Experimental results

Experiments find that CaF2 (F 1s, for F) has a core-level binding energy of 685.1 eV. Experiment gives Pd0.7Ag0.3 (3d5/2, for Ag) a core-level binding energy of 367.1 eV. Experiment gives Tm (4d, doublet not resolved, for Tm) a core-level binding energy of 175.5 eV. Experiment gives RbF (4s1/2, for Rb) a core-level binding energy of 30.8 eV. Experiments find that Ca (L3, for Ca) has a core-level binding energy of 347 eV. Experiments find that SnO2 (P42/mnm, film, rutile, 3d3/2, Y dopant in SnO2 nanosheet film, for Y) has a core-level binding energy of 158.58 eV. Experiment gives S (S8, S 2p, referenced to C 1s = 285.0 eV, for S) a core-level binding energy of 163.4 eV. Experiment gives Si (L3 (2p3/2) level, relative to Fermi level, for Si) a core-level binding energy of 99 eV. Experiment gives YBa2Cu3O7 (film, orthorhombic, O 1s, bulk plane oxygen, curve-fitted component, for O, 300 K) a core-level binding energy of 528.2 eV. Experiment gives Nd (5p3/2, for Nd) a core-level binding energy of 21.1 eV. Experiment gives Al2O3 (γ, 2p, for Al) a core-level binding energy of 73.7 eV. Experiments find that CuO (film, 2p3/2, surface layer, annealed at 573 K, for Cu) has a core-level binding energy of 933.5 eV. Experiments find that K0.05MoO2 (2s, nominal composition, slightly oxygen deficient, for K) has a core-level binding energy of 376 eV. Experiments find that ReO2 (4f7/2, referenced to C 1s = 284.6 eV, for Re) has a core-level binding energy of 42.5 eV. Experiments find that CdTe (3d5/2, for Cd) has a core-level binding energy of 404.7 eV. Experiments find that Bi (3d3/2, for Bi) has a core-level binding energy of 2687 eV. Experiment gives Gd2(SO4)3(H2O)8 (3d3/2, relative to vacuum level, for Gd) a core-level binding energy of 1227.8 eV. Experiments find that Pb (4d3/2, for Pb) has a core-level binding energy of 434.3 eV. Experiment gives K2Cr2O7 (2p3/2, for Cr) a core-level binding energy of 579.9 eV. Experiments find that Cu3BiS3 (2p3/2, before surface cleaning, for Cu) has a core-level binding energy of 932.01 eV. Experiment gives Cu2S (2p3/2, for Cu) a core-level binding energy of 932.3 eV. Experiments find that Fe2O3 (2p3/2, surface oxide on steel, C 1s at 285.0 eV, for Fe) has a core-level binding energy of 711.2 eV. Experiments find that W (3s, for W) has a core-level binding energy of 2820 eV. Experiment gives PbTe (4f5/2, for Pb) a core-level binding energy of 142.2 eV.